Measured properties

As measured, NaAlSi3O8 (albite, triclinic) is found to have a unit cell of a = 8.14 Å, b = 12.8 Å, c = 7.16 Å.
Fe2O3 (powder, α, hexagonal axes) was studied experimentally, and its unit cell equals a = 5.036 Å, c = 13.749 Å.
Cu4Fe5S8 (haycockite) was studied experimentally, and its unit cell equals a = 10.71 Å, b = 10.71 Å, c = 31.56 Å.
TiN0.38 (Fm-3m, B1 (NaCl)) was studied experimentally, and its unit cell equals a = 4.21 Å.
Co3O4 (cubic) was studied experimentally, and its unit cell equals a = 8.11 Å.
PdAsSe (P213, ullmannite type, synthetic) was studied experimentally, and its unit cell equals a = 6.095 Å.
Li2MnO3 (monoclinic) was studied experimentally, and its unit cell equals a = 4.921 Å.
In6Se7 (monoclinic, In6Te7 type) was studied experimentally, and its unit cell equals a = 9.43 Å, b = 4.063 Å, c = 18.378 Å.
As measured, Mn0.825Cu0.175 (γ (tetragonal, fct), 4.2 K) is found to have a unit cell of a = 3.765 Å, c = 3.617 Å.
Ga3K (I-4m2, Ga3Rb type) was studied experimentally, and its unit cell equals c = 14.799 Å.
NiAs2 (pararammelsbergite, 298 K) was studied experimentally, and its unit cell equals a = 5.75 Å, b = 5.82 Å, c = 11.428 Å.
ErOF (R-3m, rhombohedral, hexagonal axes) was studied experimentally, and its unit cell equals a = 3.782 Å, c = 18.81 Å.
As measured, Lu2O2Bi (I4/mmm, polycrystal, ThCr2Si2 type, oxygen-deficient, nominal Lu2O1.0Bi2.0) is found to have a unit cell of a = 3.807 Å, c = 13.026 Å.
As measured, TbRu3B2 (P6/mmm, hexagonal CeCo3B2 type) is found to have a unit cell of c = 3.014 Å.
NaLiSO4 (P31c) was studied experimentally, and its unit cell equals a = 7.61 Å, c = 9.87 Å.
As measured, Cu25.45In8.51Ga15.43Se50.61 (I-42d, film, chalcopyrite) is found to have a unit cell of a = 5.671 Å, c = 11.237 Å.
Au3Cu2PbTe2 (bilibinskite) was studied experimentally, and its unit cell equals a = 4.095 Å.
Tc6Zr (I-43m, A12) was studied experimentally, and its unit cell equals a = 9.636 Å.
AlNi (cubic) was studied experimentally, and its unit cell equals a = 2.887 Å.
Gd3Fe5O12 (Ia-3d, powder, garnet, glycine/nitrate ratio 1) was studied experimentally, and its unit cell equals a = 12.463 Å.
Ca5Si6O16(OH)2 (9 Å tobermorite (riversideite), MDO1, orthorhombic) was studied experimentally, and its unit cell equals a = 11.16 Å, b = 7.32 Å, c = 37.4 Å.
SiAs (GaTe type, monoclinic) was studied experimentally, and its unit cell equals c = 9.529 Å.
As measured, RbB5O8 (β) is found to have a unit cell of a = 7.5 Å, b = 11.84 Å, c = 14.8 Å.
RhF6 (powder, orthorhombic) was studied experimentally, and its unit cell equals a = 9.4 Å, b = 8.54 Å, c = 4.96 Å.